Experimental results

compound	unit cell (measured)
NaAu2 (Fd-3m, C15)	a = 7.85 Å
TaS2 (1T)	a = 3.35 Å, c = 5.9 Å
CoCl2 (R-3m, CdCl2 type)	a = 3.553 Å, c = 17.39 Å
Fe0.034Ni0.966 (292 K)	a = 3.521 Å
KNbO3 (Pm-3m, perovskite)	a = 4.01 Å
GdCo2 (Fd-3m, MgCu2 type)	a = 7.258 Å
Ca5(PO4)3OH (P63/m, hexagonal)	a = 9.417 Å, c = 6.875 Å
NaH3(SeO3)2 (I, P21/a axial setting, 298 K)	a = 11.77 Å, b = 4.84 Å, c = 5.8 Å